Reported measurements

[experimental] Fe2Te3O9 (relative to metallic Fe; source at 80 K, for Fe, 4.2 K): isomer shift = 0.512 mm/s
[experimental] Co(OH)2 (β, vs alpha-Fe, 57Co-doped source, emission sign convention (opposite to absorber), for Fe, 298 K): isomer shift = -1.28 mm/s
[experimental] SbBr3 (relative to InSb, for Sb, 4 K): isomer shift = -5.9 mm/s
[experimental] CaF2 (against TmAl2, 170Yb, dilute Yb2+ impurity, for Yb, 4.2 K): isomer shift = -0.274 mm/s
[experimental] CuAgFeSnS4 (relative to BaSnO3 source, for Sn): isomer shift = 1.38 mm/s
[experimental] Fe2O3 (powder, ε, orthorhombic, against metallic iron; Fe3 site, for Fe, 298 K): isomer shift = 0.35 mm/s
[experimental] SnO2 (P42/mnm, rutile, crystalline; relative to CaSnO3 at room temperature, for Sn, 77 K): isomer shift = 0.02 mm/s
[experimental] Fe2.875Cr0.125Al0.5Si0.5 (relative to alpha-Fe; Fe with 8 Fe nearest neighbours (B site), for Fe, 298 K): isomer shift = 0.061 mm/s
[experimental] SnF4 (relative to alpha-Sn, for Sn, 80 K): isomer shift = -2.35 mm/s
[experimental] V2O3.04 (polycrystal, relative to iron metal, 57Fe-doped sample, for Fe, 4.2 K): isomer shift = 0.73 mm/s
[experimental] CaLaBaCu2.88Fe0.12O7 (P4/mmm, relative to metallic Fe at RT; doublet E, Fe clusters in Cu(1) sites, for Fe, 298 K): isomer shift = -0.032 mm/s
[experimental] Cs2(AuBr2)(AuBr4) (powder, Au(III) site; reference stated as -1.276 mm/s shift relative to alpha-Fe, for Au, 16 K): isomer shift = 1.41 mm/s
[experimental] K4Fe(CN)6(H2O)3 (relative to sodium nitroprusside, for Fe, 298 K): isomer shift = 0.215 mm/s
[experimental] KI (relative to ZnTe, 129I centre shift, for I): isomer shift = -0.51 mm/s
[experimental] Eu2(CO3)3 (against Eu2O3, for Eu, 298 K): isomer shift = -0.62 mm/s
[experimental] Fe0.802Al0.198 (disordered bcc, mean, relative to alpha-Fe, disordered alloy, for Fe): isomer shift = 0.08 mm/s
[experimental] Eu0.07WO3 (relative to EuF3, for Eu, 80 K): isomer shift = -0.07 mm/s
[experimental] KIO4 (127I, relative to ZnTe, for I): isomer shift = 0.7 mm/s
[experimental] FeF3 (R-3c, rhombohedral, relative to metallic iron at 300 K, for Fe): isomer shift = 0.49 mm/s
[experimental] Fe2O3 (alpha, relative to stainless steel, for Fe, 300 K): isomer shift = 0.5 mm/s
[experimental] Tb5Fe2B6 (vs alpha-Fe, Fe1 6c site, for Fe, 80 K): isomer shift = 0.6 mm/s
[experimental] ThRu2 (powder, relative to Ru metal, for Ru, 4.2 K): isomer shift = 0.022 mm/s
[experimental] SrFe4Cr8O19 (2b site, relative to Rh, paramagnetic, for Fe, 295 K): isomer shift = 0.16 mm/s
[experimental] Fe3O4 (magnetite, relative to α-Fe, tetrahedral A site, magnetite in rust formed in chloride solution, for Fe): isomer shift = 0.27 mm/s